Experimental results

| composition | activation energy of ionic conduction [eV], lab-measured |
|---|---|
| TlBr (conduction part of loss, above relaxation peaks) | 0.34 |
| AgI (β, along c, 358 to 418 K) | 0.97 |
| La0.9Sr0.1Ga0.8Ni0.2O3 (ceramic, hexagonal distorted perovskite, LaNiO3 type, in air, for O) | 1 |
| Pr10Si6O27 (apatite, for O) | 0.55 |
| AgI (α, above 146 C, for Ag) | 0.05 |
| Zr0.97Y0.06O2.03 (ceramic, tetragonal, 3 mol% Y2O3, for O) | 0.98 |
| Ce0.89La0.22O2.11 (5% anion vacancies, for O) | 0.91 |
| Pb0.89Y0.11SnF4.11 (polycrystal, below the inflection at 435-475 K, from σT Arrhenius plot, for F) | 0.17 |
| (ZrO2)0.91(Y2O3)0.09 (Fm-3m, fluorite, for O) | 0.8 |
| LaAlO3 (perovskite, oxide ion migration, lightly Ca-doped (0.27-0.8% of La), for O) | 0.74 |
| TlBr (below melting point) | 0.7928 |
| CsI (Pm-3m, CsCl structure, 573 to 753 K) | 1.25 |
| RbBr (from fit of sigma) | 2.03 |
| AgAl11O17 (β-alumina type, for Ag) | 0.18 |
| BaF2 (323 to 1073 K) | 1.24 |
| Ce0.88Ca0.12O1.88 (ceramic, low-temperature range, from sigma*T, vacancies associated with Ca, for O, 573 to 873 K) | 0.92 |